Consider La2Sn2O7, which has a bandgap of approximately 4.5 eV.

What is the bandgap of Bi4B2O9? It is 3.02 eV.